Measured properties

As measured, (PbCrO4)5(PbMoO4)3(PbSO4)10 is found to have a unit cell of a = 4.74 Å, c = 6.3 Å.
As measured, GeBi4Te4 (hexagonal) is found to have a unit cell of a = 4.407 Å, c = 17.384 Å.
Fe2N (P312, ε) was studied experimentally, and its unit cell equals a = 4.787 Å, c = 4.418 Å.
Tb3Co2Ge4 (Tb3Co2Ge4 type, B2/m setting, unique axis c, gamma 107.72 deg) was studied experimentally, and its unit cell equals a = 10.692 Å, b = 8.067 Å, c = 4.164 Å.
As measured, K6V10O28(H2O)10 (triclinic) is found to have a unit cell of a = 10.533 Å, b = 10.66 Å, c = 17.735 Å.
As measured, La8Cu7O19 is found to have a unit cell of c = 34.684 Å.
ErIr1.1Sn3.6 (tetragonal, approximate composition) was studied experimentally, and its unit cell equals a = 13.756 Å, c = 9.677 Å.
As measured, Fe2O3 (γ) is found to have a unit cell of a = 8.32 Å.
As measured, SnSe2 (P-3m1, CdI2 type (C6)) is found to have a unit cell of c = 6.137 Å.
Rb2O(Al2O3)11 (β-alumina) was studied experimentally, and its unit cell equals a = 5.597 Å, c = 22.877 Å.
As measured, Ba(Sc0.5Nb0.5)O3 (perovskite) is found to have a unit cell of a = 4.121 Å.
Al9BaFe2 (P6/mmm) was studied experimentally, and its unit cell equals a = 8.04 Å, c = 3.89 Å.
ZrC0.96 (Fm-3m, powder, rock-salt, commercial powder, 1.9 wt% Hf, 0.4 wt% O) was studied experimentally, and its unit cell equals a = 4.693 Å.
As measured, TlBa2CaCu2O7 (P4/mmm, tetragonal) is found to have a unit cell of a = 3.856 Å, c = 12.754 Å.
As measured, (NH4)2Ca(SO4)2(H2O) (koktaite) is found to have a unit cell of a = 6.324 Å, b = 7.129 Å, c = 10.098 Å.
As measured, SiC (4H) is found to have a unit cell of c = 10.08 Å.